Reported measurements

Mn3GaC (Pm-3m, cubic) by measurement -> magnetic order antiferromagnetic
Fe2O3 (hematite, below Morin transition; weakly ferromagnetic by canting above) by measurement -> magnetic order antiferromagnetic